Experimental results

According to lab measurements, KFe2Al3Si2O10(OH)2 (siderophyllite-1M, 298 K) has a monoclinic angle β of 100 °.

In the laboratory, (VO)2(P2O7) (monoclinic) shows a monoclinic angle β of 90 °.

According to lab measurements, NaNb13O33 has a monoclinic angle β of 91 °.

In the laboratory, Pb3Bi2S6 (xilingolite, monoclinic, natural mineral) shows a monoclinic angle β of 93 °.

According to lab measurements, Hg2Cl2 (low-temperature monoclinic) has a monoclinic angle β of 90 °.

In the laboratory, (NH4)2Ca(SO4)2(H2O) (koktaite) shows a monoclinic angle β of 103 °.

In the laboratory, Tl4O3 (monoclinic) shows a monoclinic angle β of 109 °.

According to lab measurements, VP2 (As2Nb (Ge2Os) type) has a monoclinic angle β of 119 °.

In the laboratory, TlGaP2O7 (NaFeP2O7 (I) type) shows a monoclinic angle β of 106 °.

According to lab measurements, Mg3Si4O10(OH)2 (talc) has a monoclinic angle β of 99 °.

According to lab measurements, CaMgSi2O6 (diopside, at 1 atm) has a monoclinic angle β of 106 °.

In the laboratory, NaGe (mP32) shows a monoclinic angle β of 120 °.

According to lab measurements, MgSiO3 (clinoenstatite, 298 K) has a monoclinic angle β of 108 °.

According to lab measurements, UO2.37 (monoclinic, synthesised at 30-40 kbar) has a monoclinic angle β of 90 °.

According to lab measurements, TaSe3 (monoclinic, high-pressure form, prepared at 2 GPa and 700 C) has a monoclinic angle β of 110 °.

According to lab measurements, Zn3Rb2(P2O7)2 has a monoclinic angle β of 92 °.

According to lab measurements, Mn(NO3)2(H2O)4 has a monoclinic angle β of 114 °.

According to lab measurements, Fe5C2 (χ, monoclinic) has a monoclinic angle β of 98 °.

In the laboratory, Na4Sn3S8 (monoclinic) shows a monoclinic angle β of 95 °.

In the laboratory, Pb0.5Th0.5VO4 (huttonite) shows a monoclinic angle β of 105 °.

In the laboratory, K4(H2O)4GeTe4 (monoclinic, 203 K) shows a monoclinic angle β of 130 °.

According to lab measurements, Pr2Re3B6 has a monoclinic angle β of 91 °.

In the laboratory, FeOOH (β, akaganéite) shows a monoclinic angle β of 91 °.

According to lab measurements, Nb2O5 (B, 298 K) has a monoclinic angle β of 105 °.